Values from experiment

- Zr0.3Hf0.7MgMo3O12 (Pnma, ceramic, orthorhombic, 10 kHz to 10 MHz): static permittivity (lab-measured) 6
- Sr0.25Ba0.75Nb2O6 (clamped (constant strain), along c, 298 K): static permittivity (lab-measured) 160
- CaZrO3 (300 K): static permittivity (lab-measured) 25
- Ba2.3La4Ti5.3O18.9 (ceramic, microwave frequency): static permittivity (lab-measured) 43